## GaAs (film, n-type, Ge-doped, MBE-grown, 77 K)
Experimental results
electron mobility: 80000 cm²/(V s)

## Cd0.18Hg0.82Te (film, 6.7e+16 carriers per cm³, n-type, grown by MBE, 300 K)
Experimental results
electron mobility: 2800 cm²/(V s)

## PbSe (Fm-3m, rock salt)
Experimental results
electron mobility: 900 cm²/(V s)

## Si (1e+17 carriers per cm³, at 1e17 cm-3 doping)
Experimental results
electron mobility: 700 cm²/(V s)

## BaSnO3 (Pm-3m, film, 4.4e+20 carriers per cm³, cubic perovskite, La-doped, n-type, epitaxial, dislocation-limited, 298 K)
Experimental results
electron mobility: 70 cm²/(V s)

## GaAs (film, 5.1e+17 carriers per cm³, n-type, Si-doped epitaxial layer, 77 K)
Experimental results
electron mobility: 2680 cm²/(V s)

## GaAs (n-type Si-implanted layer (1e13 cm-2), annealed, top 1500 A etched off, 300 K)
Experimental results
electron mobility: 3900 cm²/(V s)

## GaAs (1e+16 carriers per cm³, n-type, donor doping 1e16 cm-3, 300 K)
Experimental results
electron mobility: 6500 cm²/(V s)

## GaAs (2.1e+07 carriers per cm³, semi-insulating, annealed at 950 C, seed end, Hall, 300 K)
Experimental results
electron mobility: 7500 cm²/(V s)

## ZnO (film, 5.6e+19 carriers per cm³, F doped, magnetron sputtered, vacuum annealed, Hall, 298 K)
Experimental results
electron mobility: 30.5 cm²/(V s)

## Ga2O3 (β)
Experimental results
electron mobility: 180 cm²/(V s)

## GaAs (Hall)
Experimental results
electron mobility: 6950 cm²/(V s)

## GaN (P63mc, wurtzite, 298 K)
Experimental results
electron mobility: 900 cm²/(V s)

## GaAs (semi-insulating, Cr-doped, Hall, 420 K)
Experimental results
electron mobility: 2600 cm²/(V s)

## In0.135Ga0.865N (film, 3.2e+18 carriers per cm³, n-type, Si-doped, Hall, 298 K)
Experimental results
electron mobility: 18.83 cm²/(V s)

## In2O3 (film, Sn-doped (ITO), nonirradiated, deposited at room temperature, Hall)
Experimental results
electron mobility: 30 cm²/(V s)

## Si (film, 1.2e+16 carriers per cm³, n-type, sputter epitaxial film after forming gas anneal at 1000 C, Hall)
Experimental results
electron mobility: 1000 cm²/(V s)

## HgS (cinnabar, natural crystal, maximum value, in the basal plane, 300 K)
Experimental results
electron mobility: 10 cm²/(V s)

## Ge (typical bulk value, 298 K)
Experimental results
electron mobility: 3800 cm²/(V s)

## ZnSe (300 K)
Experimental results
electron mobility: 570 cm²/(V s)

## Ge (Fd-3m, diamond, typical moderately doped material, 300 K)
Experimental results
electron mobility: 3900 cm²/(V s)

## Hg0.795Cd0.205Te (77 K)
Experimental results
electron mobility: 300000 cm²/(V s)

## InP (1e+17 carriers per cm³, n-type, carriers is donor doping, 300 K)
Experimental results
electron mobility: 3200 cm²/(V s)

## Ga2O3 (C2/m, β, approximate maximum; n-type, 6e16 cm-3 free electrons at room temperature; Czochralski-grown, Hall, 100 K)
Experimental results
electron mobility: 550 cm²/(V s)